beryllium monosulfide
Bandgap: 5.5 eV

CdLa2S4
Bandgap: 2.6 eV

Rb4GeP4S12
Bandgap: 3.0 eV

lead sulfide (PbS)
Bandgap: 0.41 eV

calcium sulfide
Bandgap: 4.4 eV

Ag8GeS6
Bandgap: 1.39 eV